Laboratory data

formula	optical gap (lab-measured) [eV]
InAs0.04Sb0.96 (film, melt-epitaxy layer on GaAs, infrared transmittance, 298 K)	0.1
GaP (cubic, fundamental absorption edge, photoacoustic spectroscopy)	2.3
AgGaGe2Se6 (200 K)	2.24
IrAs2 (approximate, 298 K)	1.0
NiO (onset of absorption tail, optical absorption)	3.1
Zn0.78Mg0.22O (film, 86 nm thick film, Tauc plot)	3.64
AlP (F-43m, zincblende, optical reflectance and absorption, 293 K)	2.42
Na0.76K0.04Ba0.2Nb0.72Sb0.08Ti0.2O3 (ceramic, UV-visible)	3.24